Task: give the experimental result for EuB9O13(OH)4(H2O).
Answer: unit cell a = 9.859 Å, b = 16.567 Å, c = 7.692 Å

Task: give the experimental result for C (cubic, 298 K).
Answer: unit cell a = 3.57 Å